Experimental results

When SnO2 (298 K) is measured, the band gap is 3.47 eV.
When Ir3Si5 (direct, optical) is measured, the band gap is 1.2 eV.
When LaAlO3 (film, photoconductivity) is measured, the band gap is 5.7 eV.
When Cu2O (direct, dipole-forbidden, exciton absorption series limit) is measured, the band gap is 2.17 eV.
Researchers measured SiC (P63mc, 6H, indirect) and found that its band gap is 3.09 eV.
Researchers measured CaCuO2 and found that its band gap is 1.5 eV.
When SrS is measured, the band gap is 4.3 eV.
When Ga0.508In0.492P (film, direct, partially ordered, uncorrected PL peak energy, photoluminescence peak, 298 K) is measured, the band gap is 1.81 eV.
Researchers measured P (black phosphorus, direct, approximate, 15 nm thick flake) and found that its band gap is 0.3 eV.
Researchers measured ZnIn2S4 and found that its band gap is 2.29 eV.
Researchers measured ZnO (bulk literature value) and found that its band gap is 3.35 eV.
Researchers measured Si (film, microcrystalline silicon absorber layer) and found that its band gap is 1.1 eV.
Researchers measured CaO (direct, from optical data) and found that its band gap is 6.9 eV.
When Cu2FeSnS4 (film, spin-coated, low-temperature annealed) is measured, the band gap is 1.53 eV.
When ZnS (P63mc, 6H) is measured, the band gap is 3.84 eV.
When HgS (trigonal, approximate value) is measured, the band gap is 2.0 eV.
When GaN (hexagonal, 300 K) is measured, the band gap is 3.36 eV.
Researchers measured Si (indirect, exciton effects included, optical absorption, 291 K) and found that its band gap is 1.12 eV.
When Ga0.62In0.38P (at direct-indirect crossover, 300 K) is measured, the band gap is 2.18 eV.
When HgI2 (red) is measured, the band gap is 2.13 eV.
Researchers measured Si (cubic, indirect, 293 K) and found that its band gap is 1.12 eV.
Researchers measured CsCdAuS2 and found that its band gap is 3.0 eV.
When Tl2S5 is measured, the band gap is 1.5 eV.
When Ga0.2In0.8P (direct, absorption, 300 K) is measured, the band gap is 1.54 eV.
Researchers measured CdTe (direct, exciton reflectivity, 1.6 K) and found that its band gap is 1.61 eV.
Researchers measured AgCl (approximate) and found that its band gap is 3.33 eV.
When Se is measured, the band gap is 1.84 eV.
When ZnO (P63mc, wurtzite) is measured, the band gap is 3.18 eV.
When SnO2 (F-doped) is measured, the band gap is 3.5 eV.
Researchers measured AlP (indirect, 300 K) and found that its band gap is 2.49 eV.
When CdO (Fm-3m, rock-salt, indirect, approximate) is measured, the band gap is 1.0 eV.
Researchers measured ZnS (P63mc, wurtzite, 300 K) and found that its band gap is 3.78 eV.